Laboratory data

## Ni2Ge (298 K)
Lab-measured results
formation enthalpy: -26 kcal/mol